Reported measurements

- CuI: cohesive energy (measured) 123 kcal/mol
- Mo (sublimation enthalpy to monatomic gas at 298 K, 298 K): cohesive energy (measured) 157.5 kcal/mol
- CaBr2: cohesive energy (measured) 257.3 kcal/mol
- Sc (heat of atomization, 300 K): cohesive energy (measured) 88 kcal/mol
- RbBr: cohesive energy (measured) 140.8 kcal/mol
- Sb (tabulated as atomization energy of the element): cohesive energy (measured) 63.2 kcal/mol
- K (sublimation enthalpy at 298 K, 298 K): cohesive energy (measured) 21.5 kcal/mol
- Li (Im-3m, A2, heat of sublimation at 298 K, 298 K): cohesive energy (measured) 38.1 kcal/mol
- Co (enthalpy of atomization at 300 K, 300 K): cohesive energy (measured) 102 kcal/mol
- CaO (experimental atomization energy per formula unit): cohesive energy (measured) 254.7 kcal/mol
- In (enthalpy of formation of gaseous atoms, 298 K): cohesive energy (measured) 58.2 kcal/mol
- W: cohesive energy (measured) 201.6 kcal/mol
- Ru (enthalpy of atomization at 300 K, 300 K): cohesive energy (measured) 154 kcal/mol
- RbF: cohesive energy (measured) 171 kcal/mol
- SiO2 (crystalline): cohesive energy (measured) 445.8 kcal/mol
- Ta (heat of sublimation at 25 C, 298 K): cohesive energy (measured) 187 kcal/mol
- NaCl (standard atomization enthalpy): cohesive energy (measured) 153.2 kcal/mol
- HgCl2 (298 K): cohesive energy (measured) 125.8 kcal/mol
- W (heat of sublimation at 25 C, 298 K): cohesive energy (measured) 201.6 kcal/mol
- Ta (heat of vaporization to atoms): cohesive energy (measured) 185 kcal/mol
- Ce (enthalpy of formation of gaseous atoms at 298 K, 298 K): cohesive energy (measured) 101 kcal/mol
- Ta (heat of sublimation at 25 C, 298 K): cohesive energy (measured) 200 kcal/mol
- Mo (sublimation enthalpy at 298 K, 298 K): cohesive energy (measured) 158.7 kcal/mol
- Rb: cohesive energy (measured) 20 kcal/mol
- Re (P63/mmc, hcp, atomization enthalpy at 298 K, 298 K): cohesive energy (measured) 186 kcal/mol
- Tb (heat of sublimation at 25 C, 298 K): cohesive energy (measured) 93.374 kcal/mol
- Ga (enthalpy of sublimation): cohesive energy (measured) 65.3 kcal/mol
- BeF2 (β-cristobalite): cohesive energy (measured) 359.4 kcal/mol
- C (graphite, heat of sublimation): cohesive energy (measured) 172 kcal/mol
- Sr (sublimation enthalpy at 298 K, 298 K): cohesive energy (measured) 39 kcal/mol
- Sr (enthalpy of formation of gaseous atoms, 298 K): cohesive energy (measured) 39.2 kcal/mol
- Kr (solid, sublimation enthalpy at melting point): cohesive energy (measured) 2.5 kcal/mol